Experimental results

- FePt (film, L1_0, film on MgO): saturation magnetisation (measured) 1.33 T
- LaFeO3 (weak ferromagnetism of canted antiferromagnet, along easy axis, along c, 298 K): saturation magnetisation (measured) 0.0083 T
- Fe2O3 (powder, γ, acicular recording particles, rounded value): saturation magnetisation (measured) 0.5 T
- Fe2.4Ti0.6O4 (titanomagnetite, 293 K): saturation magnetisation (measured) 0.126 T
- Fe (purified, 0.05% impurities): saturation magnetisation (measured) 2.149 T
- Fe0.764Al0.236 (13 wt% Al, annealed at 1000 C in hydrogen): saturation magnetisation (measured) 1.2 T
- Co82P18 (amorphous, multilayered electrodeposit, average composition): saturation magnetisation (measured) 0.65 T
- Y0.98Gd1.09Tm0.93Fe4.32Ga0.68O12 (Ia-3d, film, garnet, 298 K): saturation magnetisation (measured) 0.0168 T
- Fe2O3 (maghemite (γ), 298 K): saturation magnetisation (measured) 0.478 T
- Ni (wrought): saturation magnetisation (measured) 0.6 T
- Fe2O3 (film, γ, epitaxial single-crystal film, 293 K): saturation magnetisation (measured) 0.464 T
- CoFe2O4 (spinel): saturation magnetisation (measured) 0.58 T
- LaFeO3 (orthoferrite (perovskite), weak net moment of canted antiferromagnet, 298 K): saturation magnetisation (measured) 0.00829 T
- Fe (bcc): saturation magnetisation (measured) 2.2 T
- Ni0.1Fe0.9: saturation magnetisation (measured) 2.09 T
- Dy: saturation magnetisation (measured) 3.71 T